Laboratory data

Measurements on WC (Fm-3m, B1 (NaCl)) yield a superconducting temperature of 10 K.